Experimental results

composition	melting point (measured) [°C]
S (S8 molecular solid)	119
Pt0.78Rh0.22 (13 wt% Rh)	1850
Ag	954
ZnGeAs2	850
GeH2Cl2	-68
Cs (Im-3m, bcc, extrapolated from melting curve)	29.7
NiS	976
K0.67Ba0.33Ga1.33Ge2.67O8 (C2/m, powder, C2/m feldspar)	1158
Hg3Te2Cl2	626
CuBr (cubic)	497
Ca(NO3)2(H2O)4 (P21/c, monoclinic)	42.7
Na2CrO4(H2O)10	16
H8Si8O12	250
Tb2O3	2303
Pd (freezing point)	1552
MoB12	2020